Measured properties

## NaOH (298 K)
Measured results
formation enthalpy: -427.05 kJ/mol

## Cu2Sb (298 K)
Measured results
formation enthalpy: -11.7 kJ/mol